Experimental results

[measured] AlSb (F-43m, zincblende, critical point E0, electroreflectance, 295 K): smallest direct gap = 2.3 eV